Laboratory data

## NaNdF4 (P-6, hexagonal, along c)
Lab-measured results
refractive index: 1.515

## SnO2 (film, at 500 nm, undoped, hydrolysis-deposited)
Lab-measured results
refractive index: 1.96

## Pt(NH2OH)2Cl2 (isomer with NH2OH trans to NH2OH, least principal value)
Lab-measured results
refractive index: 1.78

## BeSO4(H2O)4 (at 415.4 nm, in the basal plane, 298 K)
Lab-measured results
refractive index: 1.4847

## ZrSiO4 (I41/amd, at 589 nm, zircon, typical value, natural undamaged (high) zircon, in the basal plane)
Lab-measured results
refractive index: 1.925

## Tl3AsS4 (at 633 nm, along [001])
Lab-measured results
refractive index: 2.83

## MgHAsO4(H2O)7 (at 589 nm, roesslerite, greatest principal value)
Lab-measured results
refractive index: 1.55

## KNbO3 (at 1064.2 nm, greatest principal value)
Lab-measured results
refractive index: 2.2574